Reported measurements

Ho (298 K) by measurement -> heat capacity 27 J/(mol K)
Mo (at STP) by measurement -> heat capacity 24 J/(mol K)
Al2O3 (298 K) by measurement -> heat capacity 79 J/(mol K)
Al2SiO4F2 (topaz, 298 K) by measurement -> heat capacity 144 J/(mol K)
CaAl2O4 (298 K) by measurement -> heat capacity 121 J/(mol K)
CuI (F-43m, sphalerite) by measurement -> heat capacity 53 J/(mol K)
Pb (298 K) by measurement -> heat capacity 27 J/(mol K)
Na2SO4 (298 K) by measurement -> heat capacity 128 J/(mol K)
Se (grey) by measurement -> heat capacity 25 J/(mol K)
Sn (293 K) by measurement -> heat capacity 27 J/(mol K)
Li2TiO3 (298.15 K) by measurement -> heat capacity 110 J/(mol K)
HBO2 (P-43n, cubic, HBO2-I, 298.15 K) by measurement -> heat capacity 55 J/(mol K)
CuI (298 K) by measurement -> heat capacity 54 J/(mol K)
Sn (gray tin, 298 K) by measurement -> heat capacity 26 J/(mol K)
Ti2O3 (298 K) by measurement -> heat capacity 96 J/(mol K)
Rh (Fm-3m, fcc) by measurement -> heat capacity 25 J/(mol K)